Experimental results

Measurements on Ge (acceptor, level E4, for Au) yield a defect level below the conduction band of 0.043 eV.